Experiment gives InAs (direct, 300 K) a band gap of 0.4 eV. Experiment gives TiO2 (P42/mnm, rutile, synthetic rutile) a band gap of 3.0 eV.